{"formula": "ZnSO4 (298 K)", "source": "measured", "formation enthalpy [kJ/mol]": -979}